Laboratory data

Au (ccp, 273 K) | experimental | resistivity 2.06 μΩ cm